formula, source, electron mobility [cm²/(V s)]
"Si (from conductivity measurements, 300 K)", measured, 1450
"Al0.3Ga0.7As (film, MBE, Si-doped 1e18 cm-3, approximate, Hall, 298 K)", measured, 250
"Al0.75Ga0.25N (film, 7.3e+18 carriers per cm³, n-type, Si-doped)", measured, 24
"Cd3P2 (P42/nmc, tetragonal)", measured, 3000
"InP (impurity concentration 1e18 cm-3, 300 K)", measured, 1800
"GaAs (4.3e+16 carriers per cm³, n-type, Bridgman-grown, mainly silicon contaminated, 78 K)", measured, 7850
"Bi2Se1.5Te1.5 (1.2e+19 carriers per cm³, zone-melted bulk, 298 K)", measured, 230
"Bi2S2.52Se0.29Cl0.19 (Pnma, polycrystal, 4.5e+19 carriers per cm³, orthorhombic, n-type, textured, SPS-sintered, >90% dense, measured perpendicular to pressing direction, 298 K)", measured, 32.8
"HgS (natural crystal, maximum value, in the basal plane, 300 K)", measured, 10
"InSb (5.5e+15 carriers per cm³, n-type, Hall, 77 K)", measured, 155000
"Ge (film, 3.3e+17 carriers per cm³, n-type 0.5 um epitaxial layer on AlAs/GaAs(100), growth initiated at 300 C, Hall, 77 K)", measured, 315
Bi2Te3 (300 K), measured, 1800